| composition | defect level below the conduction band [eV], experimental |
|---|---|
| Si (irradiated, negatively charged state, EPR centre G16, tentative assignment, for carbon-oxygen-divacancy complex (CO + V2)) | 0.43 |
| Si (donor, optical ionisation energy, for Sb) | 0.0426 |
| SiC (P63mc, 4H, electron trap, first of two levels listed, for Ti) | 0.11 |
| GaN (donor, irradiation-induced, tentative assignment to N vacancy, for N vacancy) | 0.06 |